compound & method & static permittivity \\
\hline
LiNbO3 (eps33, clamped, along c) & experiment & 28 \\
Pb0.988(Ti0.48Zr0.52)0.976Nb0.024O3 (ceramic, poled, along poling axis, constant strain) & experiment & 830 \\